Measured properties

- PrMnSi2 (TbFeSi2 type, below 35 K; ferromagnetic Mn sublattice above): magnetic order (measured) antiferromagnetic
- GdFeO3 (orthorhombic distorted perovskite, Fe spins slightly canted, weak ferromagnetism): magnetic order (measured) antiferromagnetic
- HoTiO3 (Pnma): magnetic order (measured) ferrimagnetic
- CrSb (F-43m, film, zincblende, epitaxial on GaAs, ferromagnetic at room temperature): magnetic order (measured) ferromagnetic